Pd(OH)4 was studied experimentally, and its formation enthalpy equals -171 kcal/mol.
PH4Br (relative to white phosphorus) was studied experimentally, and its formation enthalpy equals -30 kcal/mol.
H2S(H2O)6 (298 K) was studied experimentally, and its formation enthalpy equals -431 kcal/mol.
CoAs2 (marcasite, 298 K) was studied experimentally, and its formation enthalpy equals -22 kcal/mol.
BeCO3 (298 K) was studied experimentally, and its formation enthalpy equals -235 kcal/mol.
As measured, Pr2O3 (hexagonal, 298 K) is found to have a formation enthalpy of -432 kcal/mol.
As measured, PbBr2 (3rd law analysis, 298.15 K) is found to have a formation enthalpy of -66 kcal/mol.
NSe (298 K) was studied experimentally, and its formation enthalpy equals 42 kcal/mol.
As measured, Tl2O3 (298 K) is found to have a formation enthalpy of -93 kcal/mol.
As measured, FeO (291 K) is found to have a formation enthalpy of -64 kcal/mol.
As measured, NaClO3 is found to have a formation enthalpy of -87 kcal/mol.
As measured, Fe2O3 (R-3c, hematite, 298 K) is found to have a formation enthalpy of -196 kcal/mol.
Ta3Si (298 K) was studied experimentally, and its formation enthalpy equals -37 kcal/mol.
Mg(AlH4)2 was studied experimentally, and its formation enthalpy equals -23 kcal/mol.
Sb2O3 was studied experimentally, and its formation enthalpy equals -163 kcal/mol.
As measured, Cr(OH)3 (precipitated, 298 K) is found to have a formation enthalpy of -254 kcal/mol.
Ca2P2O7 (β, 298 K) was studied experimentally, and its formation enthalpy equals -798 kcal/mol.
Li2O2 was studied experimentally, and its formation enthalpy equals -145 kcal/mol.
As measured, ZnTe is found to have a formation enthalpy of -31 kcal/mol.
As measured, Na4P2O7 (298 K) is found to have a formation enthalpy of -764 kcal/mol.
RbI (relative to gaseous iodine, 298 K) was studied experimentally, and its formation enthalpy equals -87 kcal/mol.
As measured, ZnI2 (298 K) is found to have a formation enthalpy of -50 kcal/mol.
As measured, (NH4)2Cr2O7 is found to have a formation enthalpy of -420 kcal/mol.
NaNO3 was studied experimentally, and its formation enthalpy equals -112 kcal/mol.